Reported measurements

compound, source, density [g/cm³]
"MgCO3 (R-3c, magnesite)", measured, 2.98
"Cs2SnTe4 (orthorhombic, calculated from lattice parameters)", measured, 5.04